- ZnLa2Te4 (calculated X-ray density): density (experimental) 6.35 g/cm³
- Zn (hcp, 313 K): density (experimental) 7.138 g/cm³
- GaN (P63mc, hexagonal): density (experimental) 6.108 g/cm³
- Ca2SiO4(H2O) (hillebrandite, monoclinic, specific gravity of mineral): density (experimental) 2.69 g/cm³
- U2N3 (cubic, 298 K): density (experimental) 11.3 g/cm³
- Fe0.953O (wuestite): density (experimental) 5.7471 g/cm³
- Na2FeFe(CN)6 (theoretical (crystallographic) density): density (experimental) 2.22 g/cm³
- UO2 (Fm-3m, fluorite, theoretical density, 298 K): density (experimental) 10.96 g/cm³
- GeS2 (amorphous): density (experimental) 2.717 g/cm³
- SmCo9Si4 (I4/mcm, powder, Ce2Ni17Si9 type, X-ray density): density (experimental) 7.553 g/cm³
- GaP (cubic, 293 K): density (experimental) 4.1 g/cm³
- As (yellow, cubic, 293.2 K): density (experimental) 2 g/cm³